Values from experiment

NaNO2 (at 546 nm, mm2, r61, unclamped, X2 as polar axis) by measurement -> Pockels coefficient -3 pm/V
Pb0.92La0.08(Zr0.40Ti0.60)0.98O3 (ceramic, linear coefficient r_c) by measurement -> Pockels coefficient 102 pm/V
LiNbO3 (effective rc = r33-(n1/n3)^3 r13, unclamped) by measurement -> Pockels coefficient 18 pm/V
LiNbO3 (at 3390 nm, r51, clamped) by measurement -> Pockels coefficient 23 pm/V
ZnS (cubic (-43m), r41, low frequency (unclamped)) by measurement -> Pockels coefficient 2.1 pm/V
Ba0.25Sr0.75Nb2O6 (at 632.8 nm, effective (ne/no)^3 r33 - r13, at 15 MHz) by measurement -> Pockels coefficient 1060 pm/V
CdTe (r41) by measurement -> Pockels coefficient 4.5 pm/V
Ca2Nb2O7 (at 630 nm, r32, clamped) by measurement -> Pockels coefficient 6.4 pm/V
KH2AsO4 (at 656 nm, r63, unclamped) by measurement -> Pockels coefficient -11 pm/V
Li2B4O7 (at 633 nm, r13, unclamped) by measurement -> Pockels coefficient 3.7 pm/V
KH2PO4 (r63, clamped, magnitude only) by measurement -> Pockels coefficient 8.2 pm/V
RbH2PO4 (tetragonal, r63) by measurement -> Pockels coefficient 16 pm/V